Experiment gives Ti2GaC (P63/mmc) a unit cell of a = 3.07 Å, c = 13.52 Å.

Experiment gives MoNi4 (I4/m, D1a) a unit cell of a = 5.68 Å, c = 3.59 Å.

Experiment gives Co9S8 (Fm-3m, pentlandite) a unit cell of a = 9.92 Å.

Experiments find that AlB12 (β, orthorhombic cell, 300 K) has a unit cell of b = 12.63 Å, c = 10.16 Å.

Experiment gives LaTe3 (NdTe3 type) a unit cell of a = 4.42 Å.

Experiments find that La (fcc) has a unit cell of a = 5.3 Å.

Experiment gives Au2Yb (I4/mmm, CaC2 type) a unit cell of a = 3.63 Å, c = 8.89 Å.

Experiment gives Si (boron content 1e14 cm-3) a unit cell of a = 5.43 Å.

Experiments find that TiH2 (face-centred tetragonal) has a unit cell of a = 4.53 Å, c = 4.28 Å.

Experiments find that MgCO3(H2O)2 (barringtonite) has a unit cell of a = 9.16 Å, b = 6.2 Å, c = 6.09 Å.

Experiment gives K8(UO2)2O6 a unit cell of a = 6.47 Å, b = 9.7 Å, c = 6.34 Å.

Experiments find that TiSe2 has a unit cell of a = 3.53 Å, c = 6 Å.